Values from experiment

Nd (298 K) | measured | heat capacity 27.5 J/(mol K)
Be (P63/mmc, cph, mean over 0-100 C, 273 to 373 K) | measured | heat capacity 18.49 J/(mol K)
Pd (293 K) | measured | heat capacity 26.1 J/(mol K)
Ni | measured | heat capacity 26.6 J/(mol K)
Au (mean over 20-100 C, 293 to 373 K) | measured | heat capacity 25 J/(mol K)
Na2CO3(H2O)10 (solid) | measured | heat capacity 536 J/(mol K)
TiC (298 K) | measured | heat capacity 33.51 J/(mol K)
Si (Fd-3m, diamond, mean over 0-100 C, 273 to 373 K) | measured | heat capacity 20.5 J/(mol K)